Laboratory data

CaMg0.9Fe0.1Al0.1Si1.9O6 (at 589 nm, clinopyroxene, least principal value) by measurement -> refractive index 1.684
LiAlSi4O10 (at 589 nm, petalite, single listed value) by measurement -> refractive index 1.51
SiO1.94N0.06 (amorphous, film, PECVD at 380 C, may contain hydrogen) by measurement -> refractive index 1.5
Mn2(AsO4)(OH) (P21/c, at 589 nm, sarkinite, natural mineral, least principal value) by measurement -> refractive index 1.793